Measured properties

Sr0.5Ba0.5Nb2O6 (P4bm) was studied experimentally, and its unit cell equals a = 12.461 Å, c = 3.947 Å. WO3 (β, setting Pcnb, 623 K) was studied experimentally, and its unit cell equals a = 7.331 Å, b = 7.573 Å, c = 7.74 Å. As measured, Co6Ga3N (cubic) is found to have a unit cell of a = 3.68 Å. CrF3(H2O)9 was studied experimentally, and its unit cell equals a = 10.837 Å, c = 8.157 Å. As measured, HoB2 (P6/mmm, powder, AlB2 type) is found to have a unit cell of a = 3.279 Å, c = 3.811 Å. FeSe2 (marcasite type (ferroselite), 298 K) was studied experimentally, and its unit cell equals b = 5.784 Å. As measured, ZrSiO4 (I41/amd, zircon) is found to have a unit cell of a = 6.6 Å, c = 5.98 Å. As measured, Tb2O3 (B-type (monoclinic)) is found to have a unit cell of a = 13.92 Å, b = 3.536 Å, c = 8.646 Å. As measured, K0.77Cs5.23Ga2As4 (orthorhombic) is found to have a unit cell of a = 15.033 Å, b = 26.162 Å, c = 9.691 Å. CaTiO3 (orthorhombic perovskite, GdFeO3 type, nonstandard setting, c longest) was studied experimentally, and its unit cell equals a = 5.379 Å, b = 5.436 Å, c = 7.639 Å. TbNi4B (P6/mmm, 298 K) was studied experimentally, and its unit cell equals a = 4.994 Å. AlOOH (boehmite (γ), orthorhombic, 2D nanosheets) was studied experimentally, and its unit cell equals a = 3.7 Å, b = 12.227 Å, c = 2.868 Å.